{"formula": "Cs2ThCl6 (mean, 12-coordinated Cs, for Cs-Cl)", "source": "experimental", "bond length [Å]": 3.74}